## Sr0.05Ba0.95Al2Si2O8 (ceramic, at microwave frequency)
Measured results
static permittivity: 7

## Sm2Ba0.9Sr0.1ZnO5 (ceramic, microwave frequency)
Measured results
static permittivity: 23

## (Bi0.51Na0.49)(Sc0.02Ti0.98)O3 (ceramic, poled, free (constant stress), eps33)
Measured results
static permittivity: 431

## Al6Si2O13 (ceramic, mullite, substrate ceramic)
Measured results
static permittivity: 6.7

## ZrO2 (film, 5 to 10 nm film, interface layer contribution subtracted)
Measured results
static permittivity: 15

## SiO2 (amorphous, microwave frequency)
Measured results
static permittivity: 3.72

## LiZnP (F-43m, zincblende)
Measured results
static permittivity: 9.6

## SiO2 (amorphous, fused silica, 0 to 1 MHz, 298 K)
Measured results
static permittivity: 3.78

## BeO (ceramic, substrate ceramic, at 1 MHz)
Measured results
static permittivity: 6.7

## CaZr0.935Ti0.065O3 (ceramic, at 1.6 kHz, 293 K)
Measured results
static permittivity: 36.7

## PbMg0.25Mn0.25Nb0.5O3 (ceramic, cubic perovskite, approximate value, 73 K)
Measured results
static permittivity: 680

## Pb0.85Ca0.15TiO3 (ceramic, poled at 6 kV/mm, constant stress, along poling axis, along c)
Measured results
static permittivity: 135

## Se (trigonal, class 32, in the basal plane)
Measured results
static permittivity: 8

## HIO3 (eps33, at 1 kHz, along c, 298 K)
Measured results
static permittivity: 8.1

## BaWO4 (I41/a, ceramic, scheelite, at microwave frequency)
Measured results
static permittivity: 8.1

## TbTiNbO6 (ceramic, at 7.58 GHz)
Measured results
static permittivity: 21

## K2Sr9Nb20O60 (tetragonal potassium tungsten bronze, polydomain, at 1 kHz, along c, 294 K)
Measured results
static permittivity: 1600

## LiNbO3 (unclamped, congruent, 1 mol% ZrO2, along c, 298 K)
Measured results
static permittivity: 35

## SiO2 (quartz, at 300 GHz)
Measured results
static permittivity: 4.4

## Y2O3 (293 K)
Measured results
static permittivity: 13

## LiNbO3 (constant stress (unclamped), along c)
Measured results
static permittivity: 28.3

## TiO2 (P42/mnm, rutile, approximate, microwave)
Measured results
static permittivity: 100

## As2O3 (senarmontite type)
Measured results
static permittivity: 3.3

## BaTiO3 (ceramic, poled, free (constant stress), perpendicular to poling direction)
Measured results
static permittivity: 1620